compound & method & transverse speed of sound [km/s] \\
\hline
HgI2 (tetragonal, Hill average of single-crystal elastic constants, 293 K) & experiment & 0.959 \\
BeO (P63mc, wurtzite, Hill average of single-crystal elastic constants, 298 K) & experiment & 7.411 \\
KAl2(AlSi3O10)(OH)2 (muscovite, 298 K) & experiment & 3.39 \\
KCl (lightly Li-doped) & experiment & 2.4 \\